Measured properties

| formula | saturation moment per atom [μB], experimental |
|---|---|
| Co (at absolute zero) | 1.71 |
| Ni (bulk value) | 0.6 |
| MgFe2O4 (Fd-3m, ceramic, spinel, quenched from 900 C, 0 K) | 0.257 |
| Co2MnGa (L21, spontaneous magnetisation at 4.2 or 5 K) | 1.01 |
| NiFe1.75Al0.25O4 (quenched from 1350 C, extrapolated to 0 K) | 0.227 |
| CeFe10SiC0.5 (I41/amd, powder, BaCd11 type, 300 K) | 0.52 |
| TmFe10Mo2 (I4/mmm, ThMn12 type, 4.2 K) | 0.423 |
| Fe3Si (Fm-3m, DO3, extrapolated to 0 K, 0 K) | 1.2 |
| Dy (0 K) | 10 |
| Sr2IrO4 (I41/acd, polycrystal, weak ferromagnet, moment at 70 kOe, 5 K) | 0.0071 |
| Fe2.625Cr0.375Al0.5Si0.5 (spontaneous magnetisation, 10 K) | 0.9 |
| Fe3O4 (inverse spinel, 0 K) | 0.586 |